## SiO2 (amorphous, fused silica, at 1 MHz, bulk block, 298 K)
Experimental results
static permittivity: 3.78

## Ba0.24Sr0.76TiO3 (film, 100 nm sputtered film on PtSi, 293 K)
Experimental results
static permittivity: 320

## PbTiO3 (tetragonal perovskite, along a)
Experimental results
static permittivity: 111

## Al23O27N5 (Fd-3m, ceramic, γ-AlON, spinel)
Experimental results
static permittivity: 9.3

## AgCl (at 1 MHz, 298 K)
Experimental results
static permittivity: 11.2

## K0.5Na0.5NbO3 (film, perovskite, at 1 kHz, aerosol-deposited, postannealed at 700 C, slight (h00) texture)
Experimental results
static permittivity: 545

## Bi4(SiO4)3 (ceramic, at 15 GHz, sintered tape)
Experimental results
static permittivity: 13.3

## BeO (ceramic, 99.6% purity)
Experimental results
static permittivity: 6.7

## LiF (at 1 MHz, 298 K)
Experimental results
static permittivity: 9

## Pb(Mg0.2167Nb0.4333Ti0.35)O3 (ceramic, perovskite, poled, constant stress, perpendicular to poling axis, 298 K)
Experimental results
static permittivity: 4610

## Pb0.7Ba0.3Nb2O6 (ceramic)
Experimental results
static permittivity: 640

## MgO (Fm-3m, periclase, at 100 Hz-100 MHz, 298 K)
Experimental results
static permittivity: 9.65

## GaN (wurtzite)
Experimental results
static permittivity: 9.6

## LiTaO3 (SAW substrate value, y-cut, z-propagating)
Experimental results
static permittivity: 47

## La4NdCrTi3O15 (ceramic, at microwave frequencies)
Experimental results
static permittivity: 35.6

## SrBi2Ta2O9 (film, 200 nm film, Pt/SBT/Pt capacitor)
Experimental results
static permittivity: 210